{"formula": "Be3Al2Si6O18 (at 589 nm, beryl, natural Maxixe-type gem, contains Cs and traces of Fe, Mn, in the basal plane)", "source": "experimental", "refractive index": 1.6}
{"formula": "SiO2 (amorphous, at 588 nm, fused quartz, Homosil/Herasil/Infrasil)", "source": "experimental", "refractive index": 1.5}
{"formula": "Be2SiO4 (at 589 nm, phenakite)", "source": "experimental", "refractive index": 1.6}
{"formula": "Cu (film, at 700 nm, evaporated)", "source": "experimental", "refractive index": 0.15}
{"formula": "TlBr0.40Cl0.60 (at 10000 nm, mixed crystal, slightly inhomogeneous, 44.4 wt% TlBr, 298 K)", "source": "experimental", "refractive index": 2.2}
{"formula": "Mn(AlO2)2 (at 589 nm)", "source": "experimental", "refractive index": 1.8}
{"formula": "CaV2O2(PO4)2(H2O)5 (at 589 nm, sincosite, approximate, relatively unaltered material, along c)", "source": "experimental", "refractive index": 1.7}
{"formula": "Ca4Pb6Si6O21Cl2 (at 589 nm, nasonite, in the basal plane)", "source": "experimental", "refractive index": 1.9}
{"formula": "Nd2O3 (film, at 550 nm, listed at 293 K, probably substrate temperature)", "source": "experimental", "refractive index": 1.8}
{"formula": "NaHSO4 (at 589 nm, triclinic, greatest principal value)", "source": "experimental", "refractive index": 1.5}
{"formula": "Ca2B5O8(OH)2Cl (at 589 nm, parahilgardite, least principal value)", "source": "experimental", "refractive index": 1.6}
{"formula": "CaSO4 (Cmcm, at 430.8 nm, anhydrite, middle principal value)", "source": "experimental", "refractive index": 1.6}